Measured properties

- Mo (film, at 560 nm, 298 K): reflectance (lab-measured) 60 %
- Fe2O3 (at 589 nm, hematite): reflectance (lab-measured) 29 %
- SiC (at 4000 nm, polished surface): reflectance (lab-measured) 18 %
- Ni (at 450 nm): reflectance (lab-measured) 61.7 %
- SiO2 (at 500 nm, 298 K): reflectance (lab-measured) 4 %
- Cr (at 206.6 nm): reflectance (lab-measured) 44.4 %
- Au (specular, averaged over solar spectrum, new surface): reflectance (lab-measured) 76 %
- CoAsS (at 370 nm, cobaltite, natural mineral, mean value, unpolarised light): reflectance (lab-measured) 46.2 %
- Pd2SnCu (Pmmm, at 580 nm, cabriite, R2, polarised, natural mineral): reflectance (lab-measured) 56 %
- Al (film, at 600 nm, fresh vacuum-evaporated surface): reflectance (lab-measured) 91.1 %
- CuInSe2 (at 1550 nm, 77 K): reflectance (lab-measured) 24 %
- Ag (specular, averaged over solar spectrum, new surface): reflectance (lab-measured) 94 %